{"formula": "Mg2Ga (P-62c)", "source": "measured", "unit cell": "a = 7.79 Å, c = 6.89 Å"}
{"formula": "Ca4Al2O6Cl2(H2O)10 (α, AFm, monoclinic)", "source": "measured", "unit cell": "a = 9.98 Å, b = 5.74 Å, c = 16.79 Å"}
{"formula": "NaCaAlF6(H2O) (thomsenolite)", "source": "measured", "unit cell": "a = 5.57 Å, b = 5.5 Å, c = 16.1 Å"}
{"formula": "Na2Ca2(CO3)3 (shortite)", "source": "measured", "unit cell": "a = 4.96 Å, b = 11.03 Å, c = 7.12 Å"}
{"formula": "Gd2O3 (film, tetragonal, deformed fluorite-related, 18 A film fully strained on GaAs(100))", "source": "measured", "unit cell": "a = 5.65 Å, c = 5.37 Å"}
{"formula": "Pt (cF4)", "source": "measured", "unit cell": "a = 3.92 Å"}
{"formula": "Co3C (orthorhombic)", "source": "measured", "unit cell": "a = 4.48 Å, b = 5.03 Å, c = 6.73 Å"}
{"formula": "NaPuF5 (KUF5 type)", "source": "measured", "unit cell": "a = 14.43 Å, c = 9.8 Å"}
{"formula": "Eu0.8Gd0.2FeO3 (orthorhombic, 298 K)", "source": "measured", "unit cell": "a = 5.36 Å, b = 5.6 Å, c = 7.67 Å"}
{"formula": "Ca(OH)2 (portlandite, cadmium iodide type)", "source": "measured", "unit cell": "a = 3.59 Å"}
{"formula": "Yb3O(OH)5Cl2 (Y3O(OH)5Cl2 type)", "source": "measured", "unit cell": "c = 8.21 Å"}
{"formula": "Cd13Cs (cF112)", "source": "measured", "unit cell": "a = 13.92 Å"}